composition	unit cell (experimental)
TaCr2 (Fd-3m, C15)	a = 6.979 Å
Er6Cu8Ge8 (Cu8Gd6Ge8 type)	a = 13.79 Å, b = 6.617 Å, c = 4.153 Å
K2PbBrGa7S12 (orthorhombic)	a = 7.238 Å, b = 10.549 Å, c = 14.635 Å
Cu0.5Fe1.3Rh1.2S4 (Fd-3m, spinel)	a = 9.8 Å
Ca2PCl (cubic)	a = 5.84 Å
Tl2Ba2CuO6 (tetragonal)	a = 3.86 Å, c = 23.24 Å
Cu2CoSnS4 (tetragonal)	c = 10.789 Å
YAlO3 (perovskite, cubic or pseudocubic cell)	a = 3.68 Å
(NPBr2)3	a = 14.38 Å
DyOCl (P4/nmm, PbFCl type)	a = 3.911 Å
CaMg4Al5B3Si6O27(OH)4 (uvite, tourmaline type)	a = 15.86 Å, c = 7.19 Å
NdNiGa4 (YNiAl4 type)	a = 4.15 Å, b = 15.53 Å, c = 6.563 Å